Experimental results

## TlI
Experimental results
heat of fusion: 15 kJ/mol

## Tb (bcc)
Experimental results
heat of fusion: 10.8 kJ/mol

## Al2O3
Experimental results
heat of fusion: 113.04 kJ/mol

## Li4SiO4 (pseudohexagonal, incongruent melting)
Experimental results
heat of fusion: 31.1 kJ/mol

## Fe
Experimental results
heat of fusion: 13.8 kJ/mol

## Li2Si2O5
Experimental results
heat of fusion: 53.97 kJ/mol

## Pb (fcc)
Experimental results
heat of fusion: 4.8 kJ/mol

## LaCl3
Experimental results
heat of fusion: 54 kJ/mol

## PbI2
Experimental results
heat of fusion: 25 kJ/mol

## ZrCl4
Experimental results
heat of fusion: 29 kJ/mol

## CO (solid)
Experimental results
heat of fusion: 0.8386 kJ/mol

## CsO2
Experimental results
heat of fusion: 20 kJ/mol